[lab-measured] SiO2 (amorphous, Type IV, dry synthetic, 273 to 573 K): linear thermal expansion coefficient = 0.55 10⁻⁶/K